Laboratory data

Researchers measured NaNO2 (294 K) and found that its elastic constant C66 is 4.8 GPa.
When U (orthorhombic, 298 K) is measured, the elastic constant C66 is 74 GPa.
When Cd (hexagonal, 298 K) is measured, the elastic constant C66 is 38 GPa.
When SiO2 (α-quartz, constant electric field) is measured, the elastic constant C66 is 40 GPa.
When KH2PO4 (constant field E = 0, paraelectric phase, 150 K) is measured, the elastic constant C66 is 6 GPa.
When BeO (P63mc, bromellite) is measured, the elastic constant C66 is 152 GPa.
When PbMg0.2233Nb0.4467Ti0.33O3 (domain-engineered multidomain, (001) cut, macroscopic 4mm, 298 K) is measured, the elastic constant C66 is 66 GPa.
Researchers measured Cd (80 K) and found that its elastic constant C66 is 44 GPa.
When TiO2 (P42/mnm, rutile, 473 K) is measured, the elastic constant C66 is 180 GPa.
Researchers measured TeO2 (tetragonal, 298 K) and found that its elastic constant C66 is 66 GPa.
Researchers measured AgI (P63mc, wurtzite, 298 K) and found that its elastic constant C66 is 4 GPa.
When (NH4)2BeF4 (290 K) is measured, the elastic constant C66 is 8.7 GPa.
Researchers measured CdS (ZnS structure) and found that its elastic constant C66 is 16 GPa.
Researchers measured CdSe (300 K) and found that its elastic constant C66 is 14 GPa.
When Lu (P63/mmc, hcp, 147.4 K) is measured, the elastic constant C66 is 28 GPa.
Researchers measured Zr (hexagonal, 298 K) and found that its elastic constant C66 is 36 GPa.
Researchers measured ZnO (P63mc, wurtzite) and found that its elastic constant C66 is 45 GPa.
Researchers measured LiTaO3 (constant electric field, 298 K) and found that its elastic constant C66 is 98 GPa.
When CoSO4(H2O)7 (monoclinic, unique axis along z) is measured, the elastic constant C66 is 5.8 GPa.
When Sn (white, 198 K) is measured, the elastic constant C66 is 25 GPa.
Researchers measured MgSiO3 (perovskite, adiabatic, 298 K) and found that its elastic constant C66 is 147 GPa.
When Mg2SiO4 (forsterite, 300 K) is measured, the elastic constant C66 is 81 GPa.
Researchers measured In (tetragonal, adiabatic, 298 K) and found that its elastic constant C66 is 12 GPa.
Researchers measured Al4SiO8 (mullite, 298 K) and found that its elastic constant C66 is 80 GPa.